Values from experiment

Q: What static permittivity has been measured for PbMn0.02Nb0.04Zr0.423Ti0.517O3 (film, tetragonal perovskite, c-axis single-crystal film on MgO, along c)?
A: 260.

Q: What static permittivity has been measured for Al2O3 (film, at 1 MHz, laser-CVD film)?
A: 9.7.

Task: give the experimental result for SiO2 (amorphous, film, grown by oxidation, 298 K).
Answer: static permittivity 3.9

Task: give the experimental result for Nb2O5 (amorphous, film, anodic oxide on Nb).
Answer: static permittivity 42